Reported measurements

| composition | electron mobility [cm²/(V s)], lab-measured |
|---|---|
| GaAs (film, 7.7e+14 carriers per cm³, n-type, Ge-doped epitaxial layer, 77 K) | 48000 |
| Al0.1Ga0.9N (film, 2e+18 carriers per cm³, Si-doped n-type, derived from resistivity and carrier concentration) | 180 |
| ZnO (film, 1.1e+17 carriers per cm³, n-type, annealed at 750 C, c-axis-oriented film, in the basal plane, Hall, 300 K) | 18.3 |
| ZnS (F-43m, zinc blende, maximum, heavily doped with Al or I, Hall, 180 K) | 300 |
| Ga0.47In0.53As (film, 1e+15 carriers per cm³, n-type, MOCVD layer, 300 K) | 11200 |
| Sb2Se3 (drift) | 15 |
| Si (near-intrinsic impurity level, 500 K) | 440 |
| CdTe (pure material, 300 K) | 1050 |
| Bi (4.5e+17 carriers per cm³, high purity, largest in-plane tensor component, in the basal plane, 77 K) | 640000 |
| GaN (film, 2e+18 carriers per cm³, Si-doped, in the basal plane, Hall, 300 K) | 254 |
| GaP (2.6e+16 carriers per cm³, n-type, solution grown with excess Ga2O3 (O-doped), Hall, 300 K) | 135 |
| SiC (P63mc, film, 1.1e+17 carriers per cm³, 4H, n-type, N-doped epilayer, Hall) | 450 |
| SiC (α, pure material, 300 K) | 400 |
| CdTe (2.9e+16 carriers per cm³, n-type, annealed in Cd-saturated solution at 800 C, 300 K) | 910 |
| InSb (F-43m, zincblende, intrinsic, 77 K) | 1000000 |
| SiC (P63mc, 4H, n-type, bulk, approximate, at doping 6.5e15 cm-3) | 850 |